Measured properties

- Ag2Te (Ag2Te I (cubic), 1098 K): density (measured) 7.702 g/cm³
- ZnGeAs2 (chalcopyrite): density (measured) 5.327 g/cm³
- K2FeCl4(H2O)2 (douglasite, synthetic): density (measured) 2.162 g/cm³
- CaSO4 (anhydrite, from specific gravity): density (measured) 2.98 g/cm³
- K2SnCl6: density (measured) 2.71 g/cm³
- Br2Sb3F16 (X-ray density): density (measured) 3.68 g/cm³
- CdNb2O6 (290 K): density (measured) 5.93 g/cm³
- MgAl2O4 (Fd-3m, spinel, natural mineral): density (measured) 3.6 g/cm³
- Cs (Im-3m, bcc, 293 K): density (measured) 1.88 g/cm³
- OsSi: density (measured) 13.704 g/cm³
- NaBO2(H2O)2 (triclinic, specific gravity): density (measured) 1.91 g/cm³
- C (amorphous, film, amorphous carbon, deposited by cathodic arc): density (measured) 2.6 g/cm³
- AsS (realgar, specific gravity): density (measured) 3.556 g/cm³
- Ca2Al2.82Fe0.18Si3O13H (clinozoisite, natural crystal, 6 mol% Fe end-member): density (measured) 3.399 g/cm³
- Na5GaO4 (Pbca, orthorhombic): density (measured) 3.04 g/cm³
- K6Pr2(SO4)6(H2O) (289 K): density (measured) 3.275 g/cm³
- Mg (rounded value, 298 K): density (measured) 1.74 g/cm³
- BaCuY2O5 (orthorhombic): density (measured) 6.197 g/cm³
- FePO4(H2O)2 (metastrengite, specific gravity of mineral): density (measured) 2.76 g/cm³
- Pb3As4S9 (baumhauerite, triclinic): density (measured) 5.44 g/cm³
- CaCO3 (R-3c, calcite, natural, analysed, nearly pure): density (measured) 2.72 g/cm³
- SiC (whisker): density (measured) 3.15 g/cm³
- SnO2 (cassiterite, tetragonal): density (measured) 6.992 g/cm³
- TaC (cubic face-centered): density (measured) 14.5 g/cm³